Reported measurements

[experimental] Ta (bulk): Young's modulus = 186 GPa
[experimental] CsBr (polycrystal, Hill average computed from single-crystal elastic constants, 300 K): Young's modulus = 22 GPa
[experimental] Mo (298 K): Young's modulus = 326 GPa
[experimental] Ni (polycrystal, at constant magnetic flux density): Young's modulus = 210 GPa